[lab-measured] Ba0.9La0.125TiO3.0875 (powder, perovskite, La-doped, cation-deficient): density = 6 g/cm³
[lab-measured] NH4Al(SO4)2 (P321, H3_2 type): density = 2.4 g/cm³
[lab-measured] Bi (approximate average value, 277 K): density = 9.8 g/cm³
[lab-measured] AsS (α, realgar, 292 K): density = 3.5 g/cm³
[lab-measured] Cu2GeTe3 (ZnS type): density = 6.1 g/cm³
[lab-measured] La0.8Rh4P12 (Im-3, filled skutterudite): density = 5.6 g/cm³
[lab-measured] Cu5As2 (P63/mmc, koutekite, hexagonal, measured specific gravity): density = 8.5 g/cm³
[lab-measured] Zn2SiO4 (rhombohedral): density = 4.2 g/cm³